Mg3Si2O5(OH)4 (serpentine, mean over range, noble serpentine, 289 to 371 K) by measurement -> heat capacity 299.9 J/(mol K)
Sc (P63/mmc, hcp, 298 K) by measurement -> heat capacity 24.5 J/(mol K)
Mn (mean over the temperature range, 293 to 373 K) by measurement -> heat capacity 27.84 J/(mol K)
Dy (293 K) by measurement -> heat capacity 27.8 J/(mol K)